[lab-measured] W (for W-W): bond length = 2.73 Å
[lab-measured] Cs2Re3Br11 (shorter of two metal-metal distances in Re3 cluster, for Re-Re): bond length = 2.43 Å
[lab-measured] Ba3Cu2O4Cl2 (Pmma, Cu1-Cu2 distance along chain, for Cu-Cu, 127 K): bond length = 2.429 Å
[lab-measured] KHgBr2CN(H2O) (for Hg-C): bond length = 2.03 Å
[lab-measured] TmOBr (P4/nmm, PbFCl type, for Tm-O): bond length = 2.32 Å
[lab-measured] KHCO3 (for O-H): bond length = 1.03 Å
[lab-measured] K2UO4 (I4/mmm, tetragonal, shorter uranyl bond (2x), for U-O): bond length = 1.9 Å
[lab-measured] (NH4)4Mo2Br8 (for Mo-Mo): bond length = 2.135 Å
[lab-measured] V3Ge (Pm-3n, A15, for V-V): bond length = 2.39 Å
[lab-measured] Mg2Si2O6 (Pbca, orthoenstatite, mean of 4, SiA site, for Si-O): bond length = 1.628 Å
[lab-measured] Al2O3 (R-3c, corundum, mean over the six bonds of the octahedral site, for Al-O): bond length = 1.913 Å
[lab-measured] Mn3SnC (cubic, for Mn-Sn, 298 K): bond length = 2.826 Å